Experimental results

InP (F-43m, zincblende, approximate, doping below 1e15 cm-3, 300 K) by measurement -> electron mobility 5000 cm²/(V s)
ZnO (film, 9.1e+17 carriers per cm³, n-type, grown at 15 mTorr oxygen on sapphire, Hall, 80 K) by measurement -> electron mobility 6.1 cm²/(V s)
InSb (approximate value, 298 K) by measurement -> electron mobility 65000 cm²/(V s)
ZnO (film, 5.1e+20 carriers per cm³, Al-doped, sputtered film) by measurement -> electron mobility 25 cm²/(V s)
La2.16Ca0.811Te4 (polycrystal, 5.5e+20 carriers per cm³, Hall, 298 K) by measurement -> electron mobility 4.8 cm²/(V s)
SrTiO3 (cubic, 300 K) by measurement -> electron mobility 5 cm²/(V s)
Sb2Se3 (film, weakly p-type) by measurement -> electron mobility 10 cm²/(V s)
ZnO (film, 1.4e+20 carriers per cm³, F-doped, ALD film grown at 140 C, Hall) by measurement -> electron mobility 24 cm²/(V s)
SiC (F-43m, 3C, 600 K) by measurement -> electron mobility 130 cm²/(V s)
GaAs (semi-insulating, undoped, Hall, 296 K) by measurement -> electron mobility 5300 cm²/(V s)
GaAs (highest reported, 300 K) by measurement -> electron mobility 8500 cm²/(V s)
Si (film, silicon-on-sapphire film, pulsed laser irradiated, best value, under tensile stress, Hall) by measurement -> electron mobility 550 cm²/(V s)
Mg2Si0.3Sn0.7 (polycrystal, 1.7e+20 carriers per cm³, n-type, Sb-doped, Mg excess, 298 K) by measurement -> electron mobility 64 cm²/(V s)
SnS (polycrystal, n-type, grain-boundary scattering present) by measurement -> electron mobility 8.3 cm²/(V s)
ZnO (film, 2.3e+18 carriers per cm³, n-type, PLD film on sapphire, deposited at 550 C, in the basal plane, Hall, 300 K) by measurement -> electron mobility 13 cm²/(V s)
InP (1e+17 carriers per cm³, n-type, 290 K) by measurement -> electron mobility 3400 cm²/(V s)
Au (Hall mobility, conductivity times Hall coefficient, Hall) by measurement -> electron mobility 31 cm²/(V s)
Ar (solid, zero-field limit, drift, 83 K) by measurement -> electron mobility 1000 cm²/(V s)
Na0.33V2O5 (β, along b, Hall, 298 K) by measurement -> electron mobility 0.18 cm²/(V s)
ZnO (film, 1.7e+18 carriers per cm³, n-type; DC-sputtered on PPC plastic, Hall) by measurement -> electron mobility 26 cm²/(V s)
AgInSe2 (I-42d, chalcopyrite, highest value reached) by measurement -> electron mobility 750 cm²/(V s)
TiS2 (3.4e+20 carriers per cm³, n-type, nonstoichiometric with interstitial Ti, in the basal plane, Hall, 298 K) by measurement -> electron mobility 7.2 cm²/(V s)
Sn (gray tin) by measurement -> electron mobility 2000 cm²/(V s)
AgBr (Hall, 298 K) by measurement -> electron mobility 66 cm²/(V s)
GaN (film, 6e+16 carriers per cm³, nominally undoped, 4 um thick film on sapphire, Hall, 300 K) by measurement -> electron mobility 780 cm²/(V s)
InP (2e+15 carriers per cm³, n-type, Fe-doped, partly compensated, LEC-grown, Hall, 300 K) by measurement -> electron mobility 4680 cm²/(V s)
InP (approximate value) by measurement -> electron mobility 5000 cm²/(V s)
SnO2 (film, F-doped, on glass, annealed 300 C in Ar, Hall) by measurement -> electron mobility 52 cm²/(V s)
AgCl (Hall and drift mobilities equal, 298 K) by measurement -> electron mobility 50 cm²/(V s)
GaP (77 K) by measurement -> electron mobility 3000 cm²/(V s)
GaN (293 K) by measurement -> electron mobility 1350 cm²/(V s)
Zn2In2O5 (film, 6e+20 carriers per cm³, degenerate n-type) by measurement -> electron mobility 30 cm²/(V s)